Reported measurements

## Na0.9Mo6O17 (monoclinic)
Experimental results
unit cell: a = 12.983 Å, b = 5.551 Å, c = 9.591 Å

## PrFeO3 (293 K)
Experimental results
unit cell: a = 5.483 Å, b = 5.578 Å, c = 7.788 Å

## KMg3(AlSi3O10)(OH)2 (phlogopite)
Experimental results
unit cell: a = 5.31 Å

## MgNb2O6 (ceramic, orthorhombic)
Experimental results
unit cell: a = 5.699 Å, b = 14.192 Å, c = 5.033 Å

## Na2Ti2As2O (I4/mmm, powder, anti-K2NiF4 type, 310 K)
Experimental results
unit cell: a = 4.081 Å, c = 15.331 Å

## CaNi5 (hP6)
Experimental results
unit cell: a = 4.96 Å

## TiB (orthorhombic)
Experimental results
unit cell: a = 6.12 Å, b = 3.06 Å, c = 4.56 Å

## TaNb2HfZrTi (Im-3m, powder, bcc, ball-milled; same value for spark-plasma-sintered sample)
Experimental results
unit cell: a = 3.37 Å

## ThNi2 (P6/mmm, AlB2 type)
Experimental results
unit cell: a = 3.95 Å, c = 3.83 Å

## La2CuO4 (film, 100 nm epitaxial film on SrTiO3, as grown)
Experimental results
unit cell: c = 13.137 Å

## Li2CuFe(CN)6 (perovskite)
Experimental results
unit cell: a = 10 Å

## Ni2Mn1.372Fe0.02In0.608 (powder, fct martensite, basic fct cell of layered martensite, 298 K)
Experimental results
unit cell: a = 5.654 Å, c = 6.684 Å

## TiCr2 (Fd-3m, MgCu2 type)
Experimental results
unit cell: a = 6.926 Å

## Ti6Co16Si7 (Fm-3m, Th6Mn23 type (G phase))
Experimental results
unit cell: a = 11.232 Å

## YBa2Cu3O6.93 (orthorhombic)
Experimental results
unit cell: a = 3.823 Å, b = 3.887 Å, c = 11.68 Å

## Ba0.65K0.35BiO2.57 (polycrystal, cubic perovskite, oxygen-deficient, annealed in N2)
Experimental results
unit cell: a = 4.328 Å